{"formula": "PbTe (4 K)", "source": "experimental", "electron mobility [m²/(V s)]": 100}
{"formula": "CdTe (highest observed, 300 K)", "source": "experimental", "electron mobility [m²/(V s)]": 0.105}
{"formula": "Bi2Te3 (carrier concentration from 77 K Hall data, in the basal plane, Hall, 293 K)", "source": "experimental", "electron mobility [m²/(V s)]": 0.12}
{"formula": "PbTe (4.8e+17 carriers per cm³, n-type, Ag-doped, Hall, 77 K)", "source": "experimental", "electron mobility [m²/(V s)]": 3.8}